Laboratory data

compound & method & band gap [eV] \\
\hline
Li2CuMo2O8 (n-type, solid-state synthesised) & experiment & 1.54 \\
CeO2 & experiment & 2.7 \\
Ga2PbGeSe6 & experiment & 2.25 \\
Rb3Ga3Ge7S20 (monoclinic) & experiment & 3.19 \\
AlN (P63mc, wurtzite, direct, polarisation average, 298 K) & experiment & 6.2 \\
Cu2ZnGeS4 & experiment & 2.15 \\
NaI & experiment & 5.9 \\
CuInSe2 (chalcopyrite, direct, rounded value) & experiment & 1.0 \\